[lab-measured] Cu (approximate value, 298 K): thermal conductivity = 398 W/(m K)